By experiment, one obtains for SnO2 (P42/mnm, rutile, vapour-grown crystal, optical absorption, 298 K) an optical gap of 3.5 eV. Measurements on ZnFe2O4 yield an optical gap of 1.92 eV. By experiment, one obtains for MoTe2 (P63/mmc, 2H, slightly Te-deficient, MoTe2-x with x 0.01 to 0.1) an optical gap of 1.1 eV. By experiment, one obtains for Zn0.84Co0.16O (film, 90 and 196 nm thick films, Tauc plot) an optical gap of 3.39 eV. By experiment, one obtains for ZnO (P63mc, film, wurtzite, electrodeposited, polycrystalline, no ZnO suspension added, transmittance and reflectance spectra) an optical gap of 3.39 eV. By experiment, one obtains for Na0.76K0.04Ba0.2Nb0.8Ti0.2O3 (ceramic, direct-gap Tauc plot, UV-visible Tauc plot) an optical gap of 3.39 eV. By experiment, one obtains for InP (amorphous, film, optical transmission, 300 K) an optical gap of 1.45 eV. By experiment, one obtains for ZnO (film, 60 nm thick SILAR film, optical transmission spectra) an optical gap of 3.38 eV. Measurements on ZnO (bulk, approximate) yield an optical gap of 3.3 eV. Measurements on V2O5 (film, direct allowed fit, spray pyrolysis at 573 K) yield an optical gap of 1.98 eV. By experiment, one obtains for ZnTiO3 (powder, r-ZnTiO3, assigned to this phase in a multiphase sol-gel powder, DR UV-vis) an optical gap of 3.28 eV. Measurements on SnO2 (film, doped with 2 wt% Sb) yield an optical gap of 3.8 eV.